Reported measurements

| composition | electron mobility [cm²/(V s)], experimental |
|---|---|
| InP (6.3e+15 carriers per cm³, n-type, Hall, 298 K) | 4500 |
| In2O3 (film, 1.3e+21 carriers per cm³, Sn-doped, commercial) | 30 |
| Cd2SnO4 (film, highest obtained, sputtered film, carrier density 2-3e20 cm-3, Hall) | 65 |
| GaAs (donor doping 1e17 cm-3, 300 K) | 5000 |
| GaAs (n-type) | 5000 |
| In0.53Ga0.47As (300 K) | 11000 |
| CuInSe2 (lattice-scattering-limited, approximate, from experimental data, 300 K) | 1000 |
| GaN (P63mc, film, wurtzite, n-type, approximate peak mobility, 3 um epilayer on c-axis sapphire, AlN buffer, 8.37e16 cm-3 electrons at 300 K, Hall, 125 K) | 1000 |
| GaAs (film, 6.5e+14 carriers per cm³, n-type, Si-doped, MBE, 6 micron thick, Hall, 77 K) | 66000 |
| GaN (film, 8e+15 carriers per cm³, n-type, grown with GaN buffer layer on sapphire, Hall, 77 K) | 1500 |
| ZnO (melt-grown, n-type, peak value, Hall, 80 K) | 480 |
| Mg2Si (polycrystal, 1.1e+20 carriers per cm³, n-type, 0.5 at% Bi doped, sintered, Hall) | 70 |
| Ga0.25In0.75As0.50P0.50 (film, 6e+14 carriers per cm³, Hall, 77 K) | 36000 |
| GaAs (film, 2e+18 carriers per cm³, n-type, SnTe-doped MBE layer, 77 K) | 2100 |
| SiC (P63mc, 4H, along c, 298 K) | 1050 |
| PbTe0.997I0.003 (Fm-3m, rock-salt, n-type, iodine-doped, Hall, 298 K) | 206 |
| Bi2(Te0.88Se0.12)3 (film, n-type, MBE-grown, approximate, in the basal plane) | 80 |
| Kr (solid, low-field, 116 K) | 3700 |
| FeSi2 (film, β, maximum, film made by multilayer technique, 50 K) | 6900 |
| In2O3 (film, undoped, crystalline, laser-irradiated during room-temperature deposition, Hall, 298 K) | 63 |
| SiC (6H) | 480 |
| Ge (approximate value, 298 K) | 3800 |
| ZnS (F-43m, sphalerite, synthetic, Hall) | 160 |
| SnO2 (film, 5% Mg-doped, n-type, 50 nm film, Hall) | 34 |